Measured properties

Researchers measured AgBr (extrinsic, low-temperature range) and found that its activation energy of ionic conduction is 0.25 eV.

When NaBr (high-temperature term of two-term fit) is measured, the activation energy of ionic conduction is 1.81 eV.

When TlBr (near melting point) is measured, the activation energy of ionic conduction is 0.8 eV.

Researchers measured H3OZr2(PO4)3 (NASICON, for H) and found that its activation energy of ionic conduction is 0.56 eV.

When NaAl11O17 (P63/mmc, polycrystal, β-alumina, bulk (grain interior) component, for Na, 223 to 626 K) is measured, the activation energy of ionic conduction is 0.19 eV.

When NaI (high-temperature range, from ln(sigma) vs 1/T, 623 to 873 K) is measured, the activation energy of ionic conduction is 1.2288 eV.

Researchers measured NaCl (Fm-3m, NaCl structure, anion part of two-term fit, for Cl) and found that its activation energy of ionic conduction is 2.07 eV.

Researchers measured (CeO2)0.89(La2O3)0.11 (Fm-3m, fluorite, for O) and found that its activation energy of ionic conduction is 0.91 eV.

Researchers measured KH2PO4 (below about 180 C, from sigma proportional to exp(-U/kT), for H, along c) and found that its activation energy of ionic conduction is 0.543 eV.

When NaI (intrinsic, 623 to 873 K) is measured, the activation energy of ionic conduction is 1.23 eV.

Researchers measured Ce0.9Gd0.09Y0.01O1.95 (Fm-3m, fluorite, for O) and found that its activation energy of ionic conduction is 0.82 eV.

Researchers measured (Na2O)1(Al2O3)11 (beta alumina, stoichiometric, from log(sigma T) vs 1/T, for Na) and found that its activation energy of ionic conduction is 0.62 eV.

When Sr0.9Eu0.1Bi2Ta2O9 (ceramic, intrinsic region, for O, 573 to 973 K) is measured, the activation energy of ionic conduction is 1.59 eV.

When Cu1.96Te (below the 350 °C phase transition, from ln(sigma T), for Cu) is measured, the activation energy of ionic conduction is 0.4 eV.

When LiNbO3 (amorphous, glass, for Li, 298 to 573 K) is measured, the activation energy of ionic conduction is 0.4 eV.

When H2O (ice, extrinsic, heavily HF-doped, static conductivity, for H) is measured, the activation energy of ionic conduction is 0.32 eV.

When LaF3 (from sigma T fit, 293 to 353 K) is measured, the activation energy of ionic conduction is 0.46 eV.

Researchers measured Ce0.8Sm0.18Ba0.02O1.89 (ceramic, total conductivity in air, oxygen content nominal, for O, 873 to 1173 K) and found that its activation energy of ionic conduction is 0.76 eV.

When NaCl (one of two parallel contributions, 793 to 1013 K) is measured, the activation energy of ionic conduction is 1.86 eV.

When LiI (intrinsic, 523 to 623 K) is measured, the activation energy of ionic conduction is 0.92 eV.

Researchers measured Li2SO4 (polycrystal, β, for Li, 553 to 743 K) and found that its activation energy of ionic conduction is 1.09 eV.

When CsI (Pm-3m, CsCl structure, 753 to 868 K) is measured, the activation energy of ionic conduction is 1.43 eV.

When Pb0.87Y0.13SnF4.13 (polycrystal, above the inflection at 435-475 K, from σT Arrhenius plot, for F) is measured, the activation energy of ionic conduction is 0.53 eV.

Researchers measured Ag2HgI4 (powder, α, 323 to 357 K) and found that its activation energy of ionic conduction is 0.61 eV.